Laboratory data

As measured, PbCl2 (cotunnite) is found to have a melting point of 495 °C. As measured, Cs2GeF6 (approximate) is found to have a melting point of 675 °C. Fe was studied experimentally, and its melting point equals 1529 °C. As measured, NaH2PO4(H2O)2 (orthorhombic) is found to have a melting point of 60 °C. NaNO3 (soda niter) was studied experimentally, and its melting point equals 308 °C. Tl2LaCl5 (incongruent, 10% Ce-doped) was studied experimentally, and its melting point equals 550 °C. P2S3 was studied experimentally, and its melting point equals 296 °C. As measured, HClO4 (solid) is found to have a melting point of -101 °C. As measured, KNbO3 (approximate) is found to have a melting point of 1100 °C. Cr2O3 (eskolaite) was studied experimentally, and its melting point equals 2266 °C. NO2 (solid) was studied experimentally, and its melting point equals -11 °C. Cl2 (solid) was studied experimentally, and its melting point equals -101.6 °C. S (rhombic) was studied experimentally, and its melting point equals 112 °C. Bi (trigonal) was studied experimentally, and its melting point equals 271 °C. PtSi (orthorhombic) was studied experimentally, and its melting point equals 1229 °C. As measured, Ti3Al (ordered hcp) is found to have a melting point of 1600 °C.